Measured properties

[measured] Co2MnSi: spin-wave stiffness = 580 meV Å²
[measured] Fe86B14 (amorphous): spin-wave stiffness = 131 meV Å²
[measured] Ni (295 K): spin-wave stiffness = 403 meV Å²
[measured] La0.8Sr0.2MnO3 (polycrystal, perovskite, 6 K): spin-wave stiffness = 130 meV Å²
[measured] Fe80B20 (amorphous, film, 290 K): spin-wave stiffness = 170 meV Å²
[measured] (Fe0.80Mn0.20)75P16B6Al3 (amorphous): spin-wave stiffness = 47 meV Å²
[measured] La(Fe0.85Al0.15)13 (amorphous, from magnetization at 10 kOe): spin-wave stiffness = 48.5 meV Å²
[measured] Co75Si15B10 (hcp): spin-wave stiffness = 213 meV Å²
[measured] Fe0.102Ni0.898 (extrapolated to 0 K, 0 K): spin-wave stiffness = 450 meV Å²
[measured] Ni (extrapolated to 0 K, 0 K): spin-wave stiffness = 530 meV Å²